Laboratory data

## Ho (metal, for Ho)
Experimental results
effective paramagnetic moment: 11.2 μB

## Sm2(SO4)3(H2O)8 (from susceptibility at T, not Curie-Weiss fit, for Sm, 293 K)
Experimental results
effective paramagnetic moment: 1.57 μB